Measured properties

According to lab measurements, MgAlBO4 (Pnma, sinhalite) has a density of 3.48 g/cm³.
According to lab measurements, LiAlSi4O10 (petalite) has a density of 2.42 g/cm³.